{"formula": "CdCO3 (R-3c, otavite, calcite type, specific gravity)", "source": "experimental", "density [g/cm³]": 5}
{"formula": "Pd0.6Ag0.4", "source": "experimental", "density [g/cm³]": 11}
{"formula": "Cu2Pb2(SeO4)(SeO3)(OH)4 (schmiederite, monoclinic, calculated from X-ray cell)", "source": "experimental", "density [g/cm³]": 5.6}
{"formula": "FeTa2O6 (tapiolite, 298 K)", "source": "experimental", "density [g/cm³]": 7.9}
{"formula": "C (Fd-3m, diamond, cubic, theoretical density from lattice)", "source": "experimental", "density [g/cm³]": 3.5}
{"formula": "Tm (298 K)", "source": "experimental", "density [g/cm³]": 9.2}
{"formula": "Pa (body-centred tetragonal, X-ray density)", "source": "experimental", "density [g/cm³]": 15}
{"formula": "Li2O (293 K)", "source": "experimental", "density [g/cm³]": 2}
{"formula": "CsI (undoped)", "source": "experimental", "density [g/cm³]": 4.5}
{"formula": "C (Fd-3m, diamond, mean of several determinations)", "source": "experimental", "density [g/cm³]": 3.5}
{"formula": "Th7S12 (hexagonal)", "source": "experimental", "density [g/cm³]": 7.7}
{"formula": "Y3Al5O12 (Ia-3d, garnet, Ce-doped)", "source": "experimental", "density [g/cm³]": 4.5}
{"formula": "Cu2Cl(OH)3 (atacamite, specific gravity)", "source": "experimental", "density [g/cm³]": 3.8}
{"formula": "YH3 (hexagonal close-packed)", "source": "experimental", "density [g/cm³]": 3.9}
{"formula": "Pb2As2S5 (P21/m, dufrenoysite, calculated from cell)", "source": "experimental", "density [g/cm³]": 5.6}
{"formula": "Na2B4O5(OH)4(H2O)8 (C2/c, borax)", "source": "experimental", "density [g/cm³]": 1.7}
{"formula": "FeS2 (Pa-3, pyrite)", "source": "experimental", "density [g/cm³]": 5}
{"formula": "Al(OH)3 (gibbsite, at STP)", "source": "experimental", "density [g/cm³]": 2.4}
{"formula": "MnDy2S4 (MnY2S4 type)", "source": "experimental", "density [g/cm³]": 5.6}
{"formula": "CaH2 (Pnma)", "source": "experimental", "density [g/cm³]": 1.9}
{"formula": "(NH4)2Mn2(CrO4)3 (P213, langbeinite type, 298 K)", "source": "experimental", "density [g/cm³]": 2.8}
{"formula": "YB66 (Fm-3c)", "source": "experimental", "density [g/cm³]": 2.5}
{"formula": "LiIO3 (hexagonal, point group 6)", "source": "experimental", "density [g/cm³]": 4.5}
{"formula": "MnS (alabandite)", "source": "experimental", "density [g/cm³]": 4}